| formula | magnetic order, experimental |
|---|---|
| La0.7Ba0.2Na0.1MnO3 (rhombohedral) | ferromagnetic |
| Nd1.11Fe4B4 | ferromagnetic |
| NaNiO2 (ferromagnetic layers stacked antiparallel, metamagnetic) | antiferromagnetic |
| UNi2 (P63/mmc, hexagonal Laves) | ferromagnetic |
| GdPtBi (F-43m, half-Heusler) | antiferromagnetic |
| ErFe2H3.5 (fanned) | ferrimagnetic |
| LaFe4As12 (Im-3, filled skutterudite) | ferromagnetic |
| FeTiNdO5 (Pbam) | antiferromagnetic |
| Y1.7Bi1.3Fe5O12 | ferrimagnetic |
| Fe2Mo3O8 (P63mc) | antiferromagnetic |
| CrSBr (bulk; ferromagnetic layers coupled antiferromagnetically) | antiferromagnetic |
| TbAl (weak field, metamagnetic, non-collinear) | antiferromagnetic |
| GdFe2Ge2 | antiferromagnetic |
| Eu2SiO4 (orthorhombic, 4.2 K) | ferromagnetic |
| La0.5Ca0.5MnO3 (CE-type, below 135 K) | antiferromagnetic |
| LaOFeAs | antiferromagnetic |